Measured properties

SnO (tetragonal, 298 K) by measurement -> heat capacity 44.3 J/(mol K)
TiC0.99 (300 K) by measurement -> heat capacity 33.85 J/(mol K)
Nb (commercial high purity, 298 K) by measurement -> heat capacity 24.9 J/(mol K)
CdO by measurement -> heat capacity 43.43 J/(mol K)
Al4C3 (298.15 K) by measurement -> heat capacity 116.1 J/(mol K)
InP (298 K) by measurement -> heat capacity 46.95 J/(mol K)
CeS (298 K) by measurement -> heat capacity 50 J/(mol K)
Na2S by measurement -> heat capacity 83 J/(mol K)
Ca (298 K) by measurement -> heat capacity 26.27 J/(mol K)
Sn (white, 298 K) by measurement -> heat capacity 27.2 J/(mol K)
MnWO4 (P2/c, hübnerite, 298.15 K) by measurement -> heat capacity 124.3 J/(mol K)
Ag (approximate value, 293 K) by measurement -> heat capacity 25.1 J/(mol K)
Mg3Si2O5(OH)4 (serpentine, mean over range, 273 to 373 K) by measurement -> heat capacity 292 J/(mol K)
Ta (bcc) by measurement -> heat capacity 25.36 J/(mol K)
CdGa2O4 (298 K) by measurement -> heat capacity 138.5 J/(mol K)
BaBr2 (298.15 K) by measurement -> heat capacity 77.015 J/(mol K)